Measurements on Ti (hexagonal, 298 K) yield a thermal conductivity of 21.9 W/(m K).
Measurements on Al2O3 (R-3c, ceramic, α, dense ceramic, 1173 K) yield a thermal conductivity of 5.317 W/(m K).
By experiment, one obtains for Cu (electrolytic, hard-drawn, 293 K) a thermal conductivity of 389.5 W/(m K).
Measurements on W (800 K) yield a thermal conductivity of 128 W/(m K).